Experimental results

| composition | formation enthalpy [kJ/mol], measured |
|---|---|
| CoS2 (298 K) | -153.13 |
| In2O3 (298 K) | -925.27 |
| Cr2O3 (298 K) | -1128.4 |
| Al2Te3 | -319 |
| SnI4 (298 K) | -214.3 |
| CaSO4(H2O)2 (gypsum, 298 K) | -2005.8 |
| SiO2 (trigonal, 298 K) | -910.86 |
| PbO2 (298.15 K) | -276.97 |
| MgOMgCl2(H2O)16 (298 K) | -6034.2 |
| PaCl5 (298 K) | -1145 |
| Ni3C (298 K) | 38.49 |
| AgSCN (C2/c, 298 K) | 88 |
| CrO2 (P42/mnm, rutile, 298 K) | -590 |
| Ca3N2 | -434 |
| UN1.466 (β, 298 K) | -362.9 |
| UO2(NO3)2(H2O)3 (298.15 K) | -2280 |
| Al2O3 | -1678 |
| Cr2O3 (298 K) | -1139 |
| SbF3 (298 K) | -915.5 |
| NaHg2 (298 K) | -76.4 |
| SiO2 (cristobalite, 298 K) | -903.7 |
| LuCl3(H2O)6 (298 K) | -2869 |
| VCl2 (298 K) | -452 |
| Al2Si2O5(OH)4 (kaolinite, 298.15 K) | -4109.6 |